Values from experiment

composition & method & Néel temperature [K] \\
\hline
Mn1.85Cr0.15O3 (upper of two transitions) & experiment & 72 \\
VCrO3 (approximate) & experiment & 163 \\
EuSe (given only as magnetic-transition temperature) & experiment & 4.7 \\
La2CuO4 & experiment & 293 \\
CeIrGe3 (I4mm, tetragonal, first of two successive transitions) & experiment & 8.7 \\
CrS & experiment & 460 \\
Fe2O3 (R-3c, α, to weak ferromagnet) & experiment & 950 \\
MnAu2 (tetragonal, approximate; susceptibility maximum) & experiment & 370 \\
Rb2Mn0.60Mg0.40F4 (onset of long-range order) & experiment & 8 \\
CeAu2Si2 (approximate value) & experiment & 10 \\
Dy (spiral order to paramagnetic transition) & experiment & 179 \\
PbFe0.5Nb0.5O3 (R3, polycrystal, rhombohedral perovskite) & experiment & 155 \\